Experimental results

Measurements on Ca2.85Mg0.06Fe0.03Al0.05Si0.92S0.04O5 (powder, M1 monoclinic, supercell, Z = 18) yield a monoclinic angle β of 116.03 °.